Researchers measured GaAs (300 K) and found that its electronic permittivity is 11.